[measured] Ca (M1, for Ca): core-level binding energy = 44 eV
[measured] La0.6Sr0.4Co0.2Fe0.8O3 (ceramic, Sr 3d5/2, lowest-energy component from curve fit, oxygen-deficient (3-delta), for Sr): core-level binding energy = 131.6 eV
[measured] Ta2O5 (amorphous, film, O 1s, dual ion beam sputtered, for O): core-level binding energy = 530.2 eV
[measured] WSe2 (film, 2H, 4f7/2, for W): core-level binding energy = 32.24 eV
[measured] C (film, few-layer graphene, C 1s, 5-6 monolayers on 6H-SiC, relative to Fermi level, for C): core-level binding energy = 284.42 eV
[measured] Au (4f7/2, calibration reference, metal foil, for Au): core-level binding energy = 84 eV
[measured] CsI (5s, for Cs): core-level binding energy = 24.8 eV
[measured] Pd (3s1/2, for Pd): core-level binding energy = 670 eV
[measured] V (2p3/2, for V): core-level binding energy = 512.15 eV
[measured] As2O3 (As 3d, for As): core-level binding energy = 44.6 eV
[measured] Pr (3d5/2, for Pr): core-level binding energy = 932 eV
[measured] Cu (3s, for Cu): core-level binding energy = 122.9 eV
[measured] DyMn0.5Fe0.5O3 (Pnma, powder, orthorhombic perovskite, 2p3/2, C 1s at 284.6 eV, for Fe): core-level binding energy = 710.8 eV
[measured] Cr (L1 (2s), relative to Fermi level, for Cr): core-level binding energy = 694.1 eV
[measured] I (3p1/2, from valence band top, for I): core-level binding energy = 931 eV
[measured] SiO2 (1s, may include charging shift, for Si): core-level binding energy = 1845.2 eV
[measured] Pd (3d5/2, relative to Fermi level, for Pd): core-level binding energy = 335.2 eV
[measured] PtAl (Pt 4f7/2, for Pt): core-level binding energy = 71.6 eV
[measured] LiNi0.8Co0.1Mn0.1O2 (R-3m, powder, α-NaFeO2 type, Ni 2p3/2, fitted Ni2+ component, C 1s at 284.6 eV, for Ni): core-level binding energy = 853.6 eV
[measured] NaI (3d5/2, for I): core-level binding energy = 620 eV
[measured] ZnO (film, 1s, F dopant in ZnO, 1.2 at.% F, for F): core-level binding energy = 684.5 eV
[measured] CaSO4 (2p, whiskers, survey spectrum, for Ca): core-level binding energy = 348 eV
[measured] Pr (3p1/2, for Pr): core-level binding energy = 1338 eV
[measured] GeO2 (3d5/2, referenced to adventitious C 1s at 284.9 eV, for Ge): core-level binding energy = 32.7 eV
[measured] Y0.90Ca0.10MnO3 (2p3/2, C 1s at 284.8 eV, for Mn): core-level binding energy = 641.8 eV
[measured] C (graphene, 1s, epitaxial graphene on SiC, before surface doping, for C): core-level binding energy = 284.4 eV
[measured] Gd (4s, exchange-split, for Gd): core-level binding energy = 378.6 eV
[measured] Zn (2p1/2, for Zn): core-level binding energy = 1045.1 eV
[measured] Ba7Nb3.8Cr0.2MoO20.1 (hexagonal perovskite-related, 3d5/2, for Ba): core-level binding energy = 780.3 eV
[measured] Pb (5d3/2, for Pb): core-level binding energy = 20.32 eV
[measured] CuBr2 (2p3/2, screened final-state peak, for Cu): core-level binding energy = 934.1 eV
[measured] Si (L2 (2p1/2), for Si): core-level binding energy = 100 eV